Reported measurements

## PuF6 (298 K)
Experimental results
formation enthalpy: -424.6 kcal/mol

## Ni(NO3)2(H2O)6 (298 K)
Experimental results
formation enthalpy: -528.6 kcal/mol

## LaOCl (298 K)
Experimental results
formation enthalpy: -243.8 kcal/mol

## Cr2O3(H2O)2 (298 K)
Experimental results
formation enthalpy: -441 kcal/mol

## Nb2O5 (298 K)
Experimental results
formation enthalpy: -453.5 kcal/mol

## Th(SO4)2(H2O)8
Experimental results
formation enthalpy: -1222.4 kcal/mol

## BeSO4(BeO)4 (298 K)
Experimental results
formation enthalpy: -871.4 kcal/mol

## U3O8 (298 K)
Experimental results
formation enthalpy: -854.4 kcal/mol